Pb(SeO3)2 (monoclinic) by measurement -> monoclinic angle β 110 °
CsTa6Cl12O2 (powder) by measurement -> monoclinic angle β 102 °
(NH4)2B3PO7(OH)2 (monoclinic) by measurement -> monoclinic angle β 101 °
CrRh2Te4 (Cr3S4 type, 298 K) by measurement -> monoclinic angle β 92 °
KFe7(PO4)5(OH)7(H2O)8 (meurigite) by measurement -> monoclinic angle β 109 °
CoBr2(H2O)6 (CoCl2·6H2O type, monoclinic) by measurement -> monoclinic angle β 124 °
UO3 (monoclinic) by measurement -> monoclinic angle β 90 °
Cs(UO2)(SeO3)(HSeO3)(H2O)3 (P21/n setting) by measurement -> monoclinic angle β 105 °
(NH4)2HPO4 (monoclinic) by measurement -> monoclinic angle β 110 °
InNbO4 (wolframite) by measurement -> monoclinic angle β 91 °
Cr3S4 (monoclinic) by measurement -> monoclinic angle β 92 °
S6N4(SO3F)2 by measurement -> monoclinic angle β 102 °
H422O542K26Na8S12V31Mo72 by measurement -> monoclinic angle β 90 °
CaYb2O4 (monoclinically distorted CaFe2O4 type) by measurement -> monoclinic angle β 90 °
PbSnO3 (pseudo-monoclinic perovskite, pseudo-monoclinic perovskite subcell) by measurement -> monoclinic angle β 90 °
Ca0.922Sr0.078C2O4(H2O) (powder, whewellite) by measurement -> monoclinic angle β 110 °
Ca2Al2O5(H2O)7.5 (AFm, monoclinic) by measurement -> monoclinic angle β 97 °
Cu2Fe2(AsO4)2(OH)4(H2O) (chenevixite) by measurement -> monoclinic angle β 102 °
Pb(UO2)(V2O7) by measurement -> monoclinic angle β 92 °
Mg3(PO4)2 (monoclinic) by measurement -> monoclinic angle β 94 °
Mn(H2PO4)2(H2O)2 by measurement -> monoclinic angle β 95 °
Ca2Al4Si12O32(H2O)10 (goosecreekite) by measurement -> monoclinic angle β 105 °
KAlSi3O8 (sanidine) by measurement -> monoclinic angle β 116 °
RbEu(SO4)2(H2O)4 (powder) by measurement -> monoclinic angle β 96 °
Na0.2002Ca0.7998Mg0.4270Fe0.5730Si2O6 (pyroxene, synthetic) by measurement -> monoclinic angle β 106 °
AlNH4HP3O10 by measurement -> monoclinic angle β 119 °
NaCa2Fe5Al2Si6O22(OH)2 (hastingsite, 298 K) by measurement -> monoclinic angle β 105 °
NaCuF3 (powder, monoclinic distorted perovskite, 298 K) by measurement -> monoclinic angle β 87 °
Tl4SiS4 (monoclinic) by measurement -> monoclinic angle β 113 °
Pb8O2Zn(OH)6(SO4)4(H2O)6 (sulfatoredmondite, monoclinic) by measurement -> monoclinic angle β 111 °
Na2ZnSiO4 (monoclinic cell, Pa setting) by measurement -> monoclinic angle β 127 °
(PbSe)1.14(NbSe2)3 (powder, monoclinic misfit layer, PbSe sublattice) by measurement -> monoclinic angle β 92 °